Reported measurements

formula & method & bond length [Å] \\
\hline
Tl2Ba2CaCu2O8 (2212, to O2 site; Tl displaced, partly Cu-substituted, for Tl-O, 130 K) & experiment & 2 \\